Experimental results

Experiments find that CdS has an electron mobility of 240 cm²/(V s).

Experiment gives CdS (film, 3.7e+19 carriers per cm³, Cl-doped, H2-annealed 300 C 10 min, Hall, 298 K) an electron mobility of 5.4 cm²/(V s).

Experiment gives InAs (impurity-free, nondegenerate, Hall, 300 K) an electron mobility of 33000 cm²/(V s).

Experiment gives C24K (average carrier mobility, donor graphite intercalation compound, in the basal plane, 77 K) an electron mobility of 1780 cm²/(V s).